Laboratory data

By experiment, one obtains for SiO2 (at 589 nm, tridymite) a birefringence of 0.004.
Measurements on SiO2 (at 3508 nm, quartz) yield a birefringence of 0.00642.